Experimental results

As measured, ZrSiO4 is found to have a birefringence of 0.055.
AlPO4(H2O)2 (Pbca, at 589 nm, variscite) was studied experimentally, and its birefringence equals 0.031.